Measured properties

According to lab measurements, VN (face centred cubic) has a formation enthalpy of -218 kJ/mol. According to lab measurements, Al2SiO5 (P-1, kyanite, 298 K) has a formation enthalpy of -2594.3 kJ/mol. According to lab measurements, (NH4)3ScF6 (298 K) has a formation enthalpy of -3092 kJ/mol. According to lab measurements, Ag2FeSnSe4 (first of two phase regions, 298 K) has a formation enthalpy of -251.8 kJ/mol. According to lab measurements, InN (298 K) has a formation enthalpy of -21 kJ/mol. According to lab measurements, MgCO3 (R-3c, magnesite, 298 K) has a formation enthalpy of -1105 kJ/mol. In the laboratory, SnCl2 (298 K) shows a formation enthalpy of -338.1 kJ/mol. In the laboratory, SeO2 (298 K) shows a formation enthalpy of -230 kJ/mol. According to lab measurements, Ca5Si6O17(H2O)5.5 (1.1 nm tobermorite, 298 K) has a formation enthalpy of -10681 kJ/mol. In the laboratory, SnSb4Te7 (298 K) shows a formation enthalpy of -202.4 kJ/mol. In the laboratory, WCl5 (298 K) shows a formation enthalpy of -512.96 kJ/mol. According to lab measurements, LiNO2 has a formation enthalpy of -408 kJ/mol. In the laboratory, CaZrO3 (298 K) shows a formation enthalpy of -1766.9 kJ/mol. In the laboratory, Cu0.2Tl4.8Te3 (298 K) shows a formation enthalpy of -213 kJ/mol. According to lab measurements, NaS2 (298 K) has a formation enthalpy of -206 kJ/mol. According to lab measurements, PbSe (298 K) has a formation enthalpy of -102.9 kJ/mol. In the laboratory, XeF6 (I) shows a formation enthalpy of -338.2 kJ/mol. In the laboratory, CrN (298 K) shows a formation enthalpy of -117.88 kJ/mol. In the laboratory, UOF2 (298.15 K) shows a formation enthalpy of -1504.6 kJ/mol. In the laboratory, KNO3 (orthorhombic) shows a formation enthalpy of -495 kJ/mol. According to lab measurements, ICl (monoclinic) has a formation enthalpy of -35 kJ/mol. According to lab measurements, SiO2 (crystalline, 298.15 K) has a formation enthalpy of -908.3 kJ/mol. According to lab measurements, Nb2O5 (298 K) has a formation enthalpy of -1905 kJ/mol. According to lab measurements, B2O3 (amorphous, vitreous, 298 K) has a formation enthalpy of -1254.5 kJ/mol. According to lab measurements, TiP (relative to red phosphorus, 298 K) has a formation enthalpy of -282.8 kJ/mol. According to lab measurements, RbClO4 (298.15 K) has a formation enthalpy of -434.4 kJ/mol. In the laboratory, YN (298 K) shows a formation enthalpy of -299.3 kJ/mol. In the laboratory, CoO (cubic, 298 K) shows a formation enthalpy of -238.9 kJ/mol. According to lab measurements, Ni3P (relative to white phosphorus, 298 K) has a formation enthalpy of -200.2 kJ/mol. According to lab measurements, SnCl2 (298 K) has a formation enthalpy of -325.1 kJ/mol. In the laboratory, Cr(OH)3 (amorphous) shows a formation enthalpy of -976 kJ/mol. In the laboratory, Li2SeO4 (298.15 K) shows a formation enthalpy of -1127.7 kJ/mol.